Q: What magnetic order has been measured for CrI3 (monolayer, monolayer, Ising)?
A: ferromagnetic.

Task: give the experimental result for Mn0.6Ga0.4 (η, CuAu-type face-centered tetragonal).
Answer: magnetic order ferrimagnetic